Reported measurements

In the laboratory, InAs (light holes, 300 K) shows a hole mobility of 8000 cm²/(V s).